{"formula": "Ge0.157Si0.843O2 (amorphous, at 1064 nm, d31, induced by poling under 193 nm UV, not intrinsic)", "source": "measured", "second-harmonic coefficient [pm/V]": 1.1}
{"formula": "BiB3O6 (d312, full tensor notation)", "source": "measured", "second-harmonic coefficient [pm/V]": 2.4}
{"formula": "Gd2(MoO4)3 (at 1064 nm, d31)", "source": "measured", "second-harmonic coefficient [pm/V]": -2.5}
{"formula": "LiTaO3 (d22)", "source": "measured", "second-harmonic coefficient [pm/V]": 1.7}
{"formula": "InAs (d14, scaled to GaAs d14 = 90.1 pm/V)", "source": "measured", "second-harmonic coefficient [pm/V]": 200}
{"formula": "K3Li2Nb5O15 (at 800 nm, d31)", "source": "measured", "second-harmonic coefficient [pm/V]": 12}
{"formula": "LiNbO3 (at 1064 nm, d31, congruent melting composition)", "source": "measured", "second-harmonic coefficient [pm/V]": -4.8}